Reported measurements

composition, source, linear thermal expansion coefficient [10⁻⁶/K]
"Sn (Fd-3m, α, diamond)", measured, 5.4